composition & method & formation enthalpy [kcal/mol] \\
\hline
Al2O3 (γ, spinel, 298 K) & experiment & -384.8 \\
CsCl (Pm-3m, CsCl type, 298 K) & experiment & -106.8 \\
Na2SO4 & experiment & -328.1 \\
Pb2V2O7 (powder, from the elements, 298.15 K) & experiment & -509.9 \\
CrO2 & experiment & -143 \\
CoF2 (298 K) & experiment & -157 \\
Sb4O5Cl2 (298 K) & experiment & -354.5 \\
HgCl2 (291 K) & experiment & -53.4 \\
CrF3 (298 K) & experiment & -266 \\
CoAs2 (marcasite, 298 K) & experiment & -22 \\
UO3 (α, 298 K) & experiment & -294 \\
PbSO4 & experiment & -214 \\
SrH2 (298 K) & experiment & -42.3 \\
AlN (298.15 K) & experiment & -75.6 \\
KCNS (thiocyanate, 298 K) & experiment & -48.62 \\
KOH(H2O) (298 K) & experiment & -179.6 \\
Ni3Si (Pm-3m, β', cubic) & experiment & -35.5 \\
MgO (fcc, 298 K) & experiment & -143.84 \\
SiO2 (quartz, average value, 298.15 K) & experiment & -217.8 \\
SrSO4 (BaSO4 type, 298 K) & experiment & -345.3 \\
KIO4 (298 K) & experiment & -110.1 \\
HgO (hexagonal, 298 K) & experiment & -21.4 \\
NH4CNS (298 K) & experiment & -18.8 \\
BaB6 (298 K) & experiment & -79.6 \\